Laboratory data

Li0.42Zn0.27Ti0.11Mn0.1Fe2.1O4 (Fd-3m, ceramic, spinel, no sintering additive, sintered at 900 C) by measurement -> unit cell a = 8.349 Å
CuGa2 (θ, ~C38 tetragonal) by measurement -> unit cell a = 2.83 Å, c = 5.84 Å
FePd3 (Pm-3m, powder, AuCu3 type, ordered, about 12% Pd on Fe sites, 296 K) by measurement -> unit cell a = 3.852 Å
NH4MgPO4(H2O) (orthorhombic) by measurement -> unit cell a = 5.621 Å, b = 4.81 Å, c = 8.774 Å
TlCoF3 (perovskite, cubic or pseudocubic perovskite cell) by measurement -> unit cell a = 4.138 Å
Mg5(BO3)3F by measurement -> unit cell a = 10.061 Å, b = 4.536 Å, c = 14.865 Å
Tb2(SO4)3(H2O)8 (monoclinic) by measurement -> unit cell a = 13.502 Å, b = 6.751 Å, c = 18.279 Å
MgSO4(H2O)7 (orthorhombic) by measurement -> unit cell a = 11.96 Å, b = 12.05 Å, c = 6.88 Å
Ba4C60 (orthorhombic, 298 K) by measurement -> unit cell a = 11.61 Å, b = 11.235 Å, c = 10.883 Å
Sr4Er6Si6O24(OH)2 (apatite, hydrothermally synthesized) by measurement -> unit cell a = 9.42 Å, c = 6.83 Å
Cr3C2 (orthorhombic) by measurement -> unit cell c = 2.829 Å
TlGdSe2 (R-3m, α-NaFeO2 type) by measurement -> unit cell a = 4.23 Å, c = 23.13 Å
Pd2Cr3 (Fm-3m, fcc) by measurement -> unit cell a = 3.847 Å
Cs2ZnSi3S8 (triclinic) by measurement -> unit cell a = 7.163 Å, b = 7.623 Å, c = 14.244 Å
KCu3OCl(SO4)2 (kamchatkite) by measurement -> unit cell a = 9.741 Å, b = 12.858 Å, c = 7.001 Å
InSb (F-43m, zincblende, 300 K) by measurement -> unit cell a = 6.48 Å